Measured properties

According to lab measurements, Mg3Bi2 (P-3m1, La2O3 type, low-temperature alpha form) has a unit cell of a = 4.675 Å, c = 7.416 Å.
In the laboratory, Ag2ZnSiS4 (monoclinic) shows a unit cell of a = 6.405 Å, b = 6.548 Å, c = 7.934 Å.
In the laboratory, EuBa8(BN2)6 (cubic) shows a unit cell of a = 7.839 Å.
In the laboratory, Tl0.5Pb0.5Sr2Ca2Cu3O9 (tetragonal) shows a unit cell of a = 3.81 Å, c = 15.23 Å.